## KH2PO4 (along a, 76.4 K)
Measured results
thermal conductivity: 0.072 W/(cm K)